Values from experiment

SiO2 (quartz) was studied experimentally, and its piezoelectric coefficient d26 equals -4.52 pC/N.